Reported measurements

According to lab measurements, LuFeZnO4 (R-3m, (1,1)-type) has a unit cell of c = 25.42 Å. According to lab measurements, Li0.22CoO2 (R-3m) has a unit cell of a = 2.81 Å, c = 14 Å. According to lab measurements, CsTm(SO4)2(H2O)4 has a unit cell of a = 6.67 Å, b = 18.59 Å, c = 8.67 Å. In the laboratory, NaCa2Al5Si5O20(H2O)6 (thomsonite) shows a unit cell of a = 13.09 Å, b = 13.05 Å, c = 13.22 Å. According to lab measurements, U (β, 973 K) has a unit cell of a = 10.75 Å, c = 5.65 Å. According to lab measurements, ZrV0.2Cr1.8 (Fd-3m, C15) has a unit cell of a = 7.22 Å. According to lab measurements, KF (298 K) has a unit cell of a = 5.34 Å. According to lab measurements, CuPd(CN)6 (tetragonal) has a unit cell of a = 10.23 Å, c = 11.02 Å. According to lab measurements, CuDy3.33Pb1.5S7 (monoclinic) has a unit cell of a = 13.08 Å, b = 3.96 Å, c = 12.12 Å. In the laboratory, CeCd2 (P-3m1, CdI2 type) shows a unit cell of a = 5.07 Å, c = 3.45 Å. According to lab measurements, Sn (I41/amd, β (white tin, tetragonal), 298 K) has a unit cell of a = 5.83 Å, c = 3.18 Å. In the laboratory, Nb2N (hexagonal close packed) shows a unit cell of a = 3.06 Å, c = 4.96 Å. In the laboratory, Pr2(CO3)3(H2O)8 shows a unit cell of a = 8.9 Å, b = 9.42 Å, c = 16.94 Å. In the laboratory, Ni (powder, standard reference value, from (222) reflection) shows a unit cell of a = 3.52 Å. In the laboratory, Sn2P2S6 (monoclinic, first modification) shows a unit cell of a = 9.38 Å. In the laboratory, Ba3(VO4)2 (R-3m, Sr3(PO4)2 type) shows a unit cell of a = 5.76 Å, c = 21.29 Å. In the laboratory, Cr5B3 (tetragonal) shows a unit cell of a = 5.46 Å. According to lab measurements, PbO (β (yellow, massicot), 300 K) has a unit cell of a = 5.89 Å, b = 5.49 Å, c = 4.75 Å. According to lab measurements, Eu2O3 (cubic) has a unit cell of a = 10.87 Å. According to lab measurements, TmBa2Cu3O7 (orthorhombic) has a unit cell of b = 3.88 Å. According to lab measurements, ErFe11TiN (I4/mmm, ThMn12 type) has a unit cell of a = 8.57 Å, c = 4.8 Å. In the laboratory, TiCl3 (β) shows a unit cell of a = 6.27 Å, c = 5.82 Å. In the laboratory, Mg5Hg3 (P63/mcm, D8_8) shows a unit cell of a = 8.24 Å, c = 5.92 Å. In the laboratory, Tb2(SO4)3 (powder, pseudocubic, pseudocubic cell, from few lines; formed by dehydrating octahydrate below 300 C) shows a unit cell of a = 6.59 Å. In the laboratory, Cu0.5Fe1.5RhS4 (Fd-3m, spinel) shows a unit cell of a = 9.8 Å. In the laboratory, CaTiO3 (perovskite, pseudocubic cell) shows a unit cell of a = 3.79 Å. According to lab measurements, GdNi4B (P6/mmm, 298 K) has a unit cell of c = 6.96 Å. In the laboratory, RbC60 (orthorhombic polymer) shows a unit cell of a = 9.14 Å, b = 10.11 Å, c = 14.23 Å. According to lab measurements, AuMn2 (I4/mmm, powder, MoSi2 type, sample with 67.4 at.% Mn) has a unit cell of a = 3.33 Å, c = 8.54 Å. According to lab measurements, Li2HgSnSe4 has a unit cell of a = 14.46 Å, b = 8.38 Å, c = 6.82 Å. In the laboratory, Ba(Pr0.5Nb0.5)O3 (perovskite) shows a unit cell of a = 4.27 Å. According to lab measurements, BaS3 (orthorhombic) has a unit cell of a = 8.32 Å, b = 9.64 Å, c = 4.82 Å.